Experimental results

HgS (P3121, α, cinnabar) by measurement -> unit cell a = 4.146 Å, c = 9.494 Å
FeAsO4(H2O)2 (scorodite) by measurement -> unit cell a = 10.325 Å, b = 8.953 Å, c = 10.038 Å
CdGa2O4 (Fd-3m, spinel) by measurement -> unit cell a = 8.57 Å
CeOF (Fm-3m, cubic fluorite) by measurement -> unit cell a = 5.697 Å
NaNO2 (120 K) by measurement -> unit cell a = 3.518 Å, b = 5.535 Å, c = 5.382 Å
Ni5P2 (LT, annealed at 850 °C, in Ni-P-Sn multiphase sample) by measurement -> unit cell c = 12.321 Å
SiO2 (low quartz, synthetic, containing Li and Al in solid solution, 298 K) by measurement -> unit cell a = 4.914 Å, c = 5.406 Å
NbSn2 (orthorhombic) by measurement -> unit cell a = 5.645 Å
WC (δ-WC, hexagonal, 298 K) by measurement -> unit cell a = 2.906 Å, c = 2.839 Å
InP3 (R-3m) by measurement -> unit cell a = 7.449 Å, c = 9.885 Å
W (α-W, bcc) by measurement -> unit cell a = 3.165 Å
K2SO4 (arcanite) by measurement -> unit cell a = 5.743 Å, b = 10.028 Å, c = 7.439 Å